NbRe is metallic, so its bandgap is 0 eV.

Re₇B₃ is a metal ($E_g$ = 0 eV).